Measured properties

[measured] PbTiO3 (ceramic, 298 K): piezoelectric coefficient d15 = 45 pC/N
[measured] Pb(Mg0.3333Nb0.6667)0.72Ti0.28O3 ([001]-poled, multidomain, effective 4mm symmetry, 298 K): piezoelectric coefficient d15 = 122 pC/N
[measured] BaTiO3 (ceramic, poled, 298 K): piezoelectric coefficient d15 = 270 pC/N
[measured] NH4B5O8(H2O)4: piezoelectric coefficient d15 = 6.7 pC/N